## BiOI
Experimental results
band gap: 1.8 eV

## Hg4In2Se3Cl8 (orthorhombic)
Experimental results
band gap: 2.3 eV